Measurements on Cu2Se (cubic, indirect) yield a band gap of 1.4 eV.
By experiment, one obtains for Si (crystalline bulk) a band gap of 1.1 eV.
By experiment, one obtains for In2Se3 a band gap of 1.36 eV.
Measurements on CdS (direct, 0 K) yield a band gap of 2.56 eV.
Measurements on CrSi2 (P6222, C40, thermal gap, resistivity and Hall effect) yield a band gap of 0.35 eV.
Measurements on Cu7.6Ag0.4GeSe5.1Te0.9 (trigonal) yield a band gap of 0.76 eV.
Measurements on CdSe (0 K) yield a band gap of 1.85 eV.
By experiment, one obtains for Si (amorphous, approximate value, solar-cell material) a band gap of 1.7 eV.
By experiment, one obtains for TiO2 (P42/mnm, rutile, stoichiometric, approximate, optical absorption and photoconductivity) a band gap of 3.0 eV.
Measurements on GaN (hexagonal, direct, approximate, 298 K) yield a band gap of 3.4 eV.
By experiment, one obtains for WO3 (direct) a band gap of 2.6 eV.
Measurements on Zn3As2 yield a band gap of 1.0 eV.
Measurements on In0.69Ga0.31As0.67P0.33 yield a band gap of 0.92 eV.
Measurements on CdS (hexagonal, 298 K) yield a band gap of 2.5 eV.
Measurements on GaN (film, cubic, EELS in STEM) yield a band gap of 3.1 eV.
Measurements on Ga2O3 (C2/m, β, indirect, undoped, absorption edge, 298 K) yield a band gap of 4.46 eV.
By experiment, one obtains for Ga0.99In0.01As (direct; n-type, n = 1-4e17 cm-3, optical absorption, 77 K) a band gap of 1.49 eV.
By experiment, one obtains for Cs2CdP2Se6 (monoclinic) a band gap of 2.63 eV.
By experiment, one obtains for As2O3 (approximate value) a band gap of 4.0 eV.
By experiment, one obtains for LiBr (Fm-3m, rock salt, mostly low-temperature values) a band gap of 7.6 eV.
Measurements on Ga0.525In0.475P (film, direct, spontaneously ordered along [111], PL peak energy, photoluminescence peak, 298 K) yield a band gap of 1.86 eV.
Measurements on LiGaGe2Se6 (orthorhombic) yield a band gap of 2.64 eV.
Measurements on In2Se3 (film, 298 K) yield a band gap of 1.39 eV.
By experiment, one obtains for InN (F-43m, film, zincblende, zero-density gap, corrected for band filling and calculated band-gap renormalization, spectroscopic ellipsometry, 298 K) a band gap of 0.59 eV.
Measurements on TlBr (cubic, 298 K) yield a band gap of 2.68 eV.
Measurements on SiC (298 K) yield a band gap of 3.0 eV.
By experiment, one obtains for C (Fd-3m, diamond, CVD) a band gap of 5.48 eV.
Measurements on InAs (extrapolated to 0 K from temperature-dependence fit, 0 K) yield a band gap of 0.42 eV.
By experiment, one obtains for CdS (direct, 0 K) a band gap of 2.6 eV.
Measurements on BN (cubic) yield a band gap of 6.1 eV.
Measurements on C (Fd-3m, diamond, 300 K) yield a band gap of 5.2 eV.
Measurements on GaN (F-43m, zincblende, direct, cathodoluminescence) yield a band gap of 3.21 eV.